Measured properties

Mg (99.8% purity, 291 K) | experimental | thermal conductivity 157 W/(m K)
Au (373 K) | experimental | thermal conductivity 298 W/(m K)
Zn (polycrystal, solid near melting point) | experimental | thermal conductivity 93 W/(m K)
SiB4 (R-3m, polycrystal, boron-carbide type, 1273 K) | experimental | thermal conductivity 3.5 W/(m K)